Values from experiment

Task: give the experimental result for LiGaO2 (constant strain, along b).
Answer: static permittivity 6

Task: give the experimental result for BN (pyrolytic, textured; microwave substrate value, in the basal plane).
Answer: static permittivity 5.12

Q: What static permittivity has been measured for Al2O3 (sapphire, in the basal plane, 77 K)?
A: 9.4.

Q: What static permittivity has been measured for AlN (P63mc, wurtzite, clamped, along c)?
A: 11.